Values from experiment

- Ga2O3 (β, along [100], 298 K): linear thermal expansion coefficient (experimental) 2.92 10⁻⁶/K
- Be3Al2Si6O18 (beryl): linear thermal expansion coefficient (experimental) 1 10⁻⁶/K
- Mo (polycrystal, unannealed wire, mean coefficient up to this temperature, 1273 K): linear thermal expansion coefficient (experimental) 5.5 10⁻⁶/K
- GaAs: linear thermal expansion coefficient (experimental) 6.1 10⁻⁶/K
- Al6Si2O13 (mullite, mean coefficient): linear thermal expansion coefficient (experimental) 5.3 10⁻⁶/K
- KNO3 (aragonite type): linear thermal expansion coefficient (experimental) 60 10⁻⁶/K
- MgO (polycrystal, hot-pressed): linear thermal expansion coefficient (experimental) 12 10⁻⁶/K
- KZr2P3O12 (298 to 1273 K): linear thermal expansion coefficient (experimental) -0.4 10⁻⁶/K